Laboratory data

According to lab measurements, Fe3O4 (magnetite, approximate) has a Curie temperature of 850 K. According to lab measurements, GdCo5 has a Curie temperature of 1014 K.